Reported measurements

formula & method & thermal conductivity [W/(cm K)] \\
\hline
SiO2 (amorphous, fused silica, 93.2 K) & experiment & 0.00724 \\
ThO2 (1000 K) & experiment & 0.03 \\
SnO2 (ceramic, 98 wt% SnO2, bulk density 6.62 g/cm3, 314.6 K) & experiment & 0.295 \\
Pb (high-purity, 300 K) & experiment & 0.353 \\
B12As2 (film, epilayer on 6H-SiC grown at 1275 C, twin boundaries parallel to surface, along [111], 298 K) & experiment & 0.148 \\
CaTiO3 (362.3 K) & experiment & 0.034 \\
Au (wire metallurgy) & experiment & 3.45 \\
CuInSe2 (273 K) & experiment & 0.086 \\
Pd (technically pure, 298 K) & experiment & 0.71 \\
SiC (alpha, 1273 K) & experiment & 0.213 \\
TiO2 (P42/mnm, rutile, in the basal plane, 350 K) & experiment & 0.066 \\
Y3Fe5O12 (100 K) & experiment & 0.26 \\
Zr (298 K) & experiment & 0.26 \\
C (Fd-3m, diamond, natural type IIa, 83 K) & experiment & 120 \\
Ge (pure n-type, along [100], 368 K) & experiment & 0.5 \\
Sn (technically pure, 298 K) & experiment & 0.62 \\
Al (600 K) & experiment & 2.32 \\
C (graphite, pyrolytic, recommended value, in the basal plane, 100 K) & experiment & 49.8 \\
BaTiO3 (polycrystal, 70 K) & experiment & 0.178 \\
AlSb (300 K) & experiment & 0.54 \\
CdTe (lattice part, 300 K) & experiment & 0.075 \\
BN (ceramic, hexagonal, hot-pressed, perpendicular to pressing direction, 323 K) & experiment & 0.33 \\
GaN & experiment & 2.5 \\
Ir (Fm-3m, fcc, 273 to 373 K) & experiment & 1.48 \\
Bi (in the basal plane, 298.2 K) & experiment & 0.0913 \\
Er (polycrystal, provisional value, 298.2 K) & experiment & 0.145 \\
Zn (purity at least 99.9%, 5 K) & experiment & 77.8 \\
C (Fd-3m, diamond, Type I, gem quality, 5% error, 80 K) & experiment & 34 \\
BeO (ceramic, 99.9% purity) & experiment & 2.8 \\
Zn (293 K) & experiment & 1.11 \\
Bi2Te3 (sample resistivity 0.0010 ohm cm) & experiment & 0.02 \\
Ge (600 K) & experiment & 0.26 \\